ZrF4 (β, monoclinic, 298.15 K) by measurement -> heat capacity 25 cal/(mol K)
Mn3Si (298 K) by measurement -> heat capacity 24 cal/(mol K)